Experimental results

| compound | thermal conductivity [W/(m K)], lab-measured |
|---|---|
| Cu (873 K) | 366 |
| CaMgSi2O6 (polycrystal, diopside, natural aggregate, density 3.24 g/cm3, 293 K) | 4.27 |
| SrTi0.8Nb0.2O3 (1000 K) | 3.5 |
| SiC (1273 K) | 21.4 |
| U0.8Pu0.2O2 (Fm-3m, fluorite, 95% dense, 298 K) | 7.82 |
| LiF (typical, depends on purity and specimen size, 1 K) | 10 |
| PtSb2 (p-type sample, intrinsic at this temperature, 300 K) | 39 |
| SiC (CVD material, 298 K) | 198 |
| MgCl2(H2O)6 (383 K) | 0.704 |
| Ho3Al5O12 (garnet, 300 K) | 9.3 |
| Al2SiO4F2 (topaz, along a, 311 K) | 18.7 |
| CuInSe2 | 2.9 |